Experimental results

According to lab measurements, Cu2Mo6Se8 (hR15, Mo6PbS8 type) has a superconducting temperature of 5.9 K.

According to lab measurements, PrOs4Sb12 (Im-3, filled skutterudite) has a superconducting temperature of 1.8 K.

In the laboratory, Nb58Rh26Ni16 (amorphous, liquid-quenched) shows a superconducting temperature of 3.4 K.

According to lab measurements, NbN has a superconducting temperature of 15.4 K.

According to lab measurements, HoBa2Cu3O6.95 (orthorhombic 123, approximate, value for the 123 family) has a superconducting temperature of 90 K.

According to lab measurements, SrPd2Sb2 (P4/nmm, polycrystal, CaBe2Ge2 type, low-temperature superconducting phase (LSP)) has a superconducting temperature of 1.4 K.

According to lab measurements, Ag4Ge (hexagonal) has a superconducting temperature of 0.8 K.

In the laboratory, PtV2.5 (Pm-3n, A15) shows a superconducting temperature of 1.36 K.

In the laboratory, YBa2(Cu0.98Al0.02)3O7 shows a superconducting temperature of 87 K.

In the laboratory, Hg0.9Pb0.1Ba2Ca2Cu3O8 (film, zero resistance) shows a superconducting temperature of 121 K.

In the laboratory, Tl1.64Ba2Ca1.87Cu3.11O10 (tetragonal, unspecified oxygen excess delta) shows a superconducting temperature of 125 K.

In the laboratory, La1.85Sr0.15CuO4 (approximate, optimal doping) shows a superconducting temperature of 40 K.

In the laboratory, FeSe (film, multilayer film, electron-doped by potassium coating on surface) shows a superconducting temperature of 48 K.

In the laboratory, Nb0.88V0.12 (A2) shows a superconducting temperature of 5.7 K.

In the laboratory, YBa2Cu3O7 (fully oxygenated, 0.167 at.% 57Fe substituted for Cu) shows a superconducting temperature of 92 K.

In the laboratory, BaPb0.75Bi0.25O3 (x about 0.25) shows a superconducting temperature of 13 K.